{"formula": "LiNbO3 (ferroelectric trigonal, hexagonal cell, 298 K)", "source": "experimental", "unit cell": "a = 5.148 Å, c = 13.863 Å"}
{"formula": "H2La2Ti3O10 (I4/mmm, powder, Sr4Ti3O10 type)", "source": "experimental", "unit cell": "a = 3.824 Å, c = 27.4 Å"}
{"formula": "SiC (8H2 (chhh stacking))", "source": "experimental", "unit cell": "a = 3.079 Å"}
{"formula": "NaY(WO4)2 (I41/a, scheelite-type)", "source": "experimental", "unit cell": "a = 5.205 Å, c = 11.251 Å"}
{"formula": "Au42.9In41.9Yb15.2 (Pa-3, 2/1 approximant, Tsai-type)", "source": "experimental", "unit cell": "a = 24.63 Å"}
{"formula": "Na8(AlSiO4)6(B(OH)4)2 (orthorhombic sodalite superstructure, low-temperature form, low-temperature form, at or below 270 K)", "source": "experimental", "unit cell": "a = 25.51 Å, b = 12.75 Å, c = 9.02 Å"}
{"formula": "FeTe2 (Pa-3, pyrite)", "source": "experimental", "unit cell": "a = 6.293 Å"}
{"formula": "NH4Cl (Pm-3m, α, CsCl type, form stable below 184.3 C)", "source": "experimental", "unit cell": "a = 3.87 Å"}
{"formula": "Ga2O3 (ε, pseudo-hexagonal cell approximating orthorhombic structure)", "source": "experimental", "unit cell": "a = 2.904 Å"}
{"formula": "ZrOs2 (P63/mmc, C14)", "source": "experimental", "unit cell": "a = 5.2 Å, c = 8.53 Å"}
{"formula": "Sc7Cl10C2", "source": "experimental", "unit cell": "a = 18.62 Å, b = 3.498 Å, c = 11.81 Å"}
{"formula": "Mg12Nd (β, body-centred tetragonal, precipitate in aged Mg-Nd alloy)", "source": "experimental", "unit cell": "a = 10.31 Å, c = 5.93 Å"}
{"formula": "KMgCl3(H2O)6 (carnallite, orthorhombic)", "source": "experimental", "unit cell": "a = 9.54 Å, b = 16.02 Å, c = 22.52 Å"}
{"formula": "Li3NbSe3", "source": "experimental", "unit cell": "a = 17 Å, b = 3.48 Å, c = 11.5 Å"}
{"formula": "CdCr2O4 (Fd-3m)", "source": "experimental", "unit cell": "a = 8.597 Å"}
{"formula": "CdGa2Te4 (body centred tetragonal, high-temperature phase)", "source": "experimental", "unit cell": "a = 8.56 Å, c = 48.24 Å"}
{"formula": "Sr10(AsO4)6CO3 (P63/m, apatite)", "source": "experimental", "unit cell": "a = 10.212 Å, c = 7.392 Å"}
{"formula": "Fe (298 K)", "source": "experimental", "unit cell": "a = 2.866 Å"}
{"formula": "ReO(OTeF5)4TeF2(OTeF5)2", "source": "experimental", "unit cell": "a = 10.659 Å, b = 11.345 Å, c = 12.371 Å"}
{"formula": "NbP (β, tetragonal)", "source": "experimental", "unit cell": "a = 3.325 Å, c = 11.38 Å"}
{"formula": "ZnIn2Te4 (tetragonal)", "source": "experimental", "unit cell": "a = 6.122 Å, c = 12.24 Å"}
{"formula": "Ba3Al2N4 (orthorhombic)", "source": "experimental", "unit cell": "a = 6.179 Å, b = 10.052 Å, c = 10.23 Å"}
{"formula": "LiBF4 (orthorhombic)", "source": "experimental", "unit cell": "a = 6.702 Å, b = 6.373 Å, c = 6.802 Å"}
{"formula": "BN (hexagonal B12)", "source": "experimental", "unit cell": "a = 2.51 Å, c = 6.7 Å"}
{"formula": "UBe12.65Ga0.35 (as cast)", "source": "experimental", "unit cell": "a = 10.277 Å"}
{"formula": "NpNi2Ge2 (I4/mmm, ThCr2Si2 type)", "source": "experimental", "unit cell": "c = 9.556 Å"}
{"formula": "NdCu2Ge2 (I4/mmm, CeAl2Ga2 type)", "source": "experimental", "unit cell": "a = 4.129 Å, c = 10.216 Å"}
{"formula": "Hg2Mn2SF6 (Fd-3m, powder, pyrochlore)", "source": "experimental", "unit cell": "a = 10.955 Å"}
{"formula": "DyNi0.7Ga3.3 (I4/mmm, BaAl4 type)", "source": "experimental", "unit cell": "a = 4.156 Å, c = 9.71 Å"}
{"formula": "HoOBr (P4/nmm, PbFCl type)", "source": "experimental", "unit cell": "a = 3.832 Å, c = 8.241 Å"}
{"formula": "Se5S3 (alpha-selenium type, monoclinic, approximate composition, prepared from S:Se = 2:6)", "source": "experimental", "unit cell": "a = 8.999 Å, b = 9.109 Å, c = 11.55 Å"}
{"formula": "ThAl3 (P63/mmc, Ni3Sn type)", "source": "experimental", "unit cell": "a = 6.5 Å"}